lead hexaferrite (PbFe12O19)
Band gap: 2.3 eV

iron thiosilicate (Fe2SiS4)
Band gap: 1.54 eV

K2Fe4O7
Band gap: 1.44 eV

Bi3Fe
Band gap: 0 eV

strontium iron niobate
Band gap: 2.06 eV

ytterbium ferrite
Band gap: 2.1 eV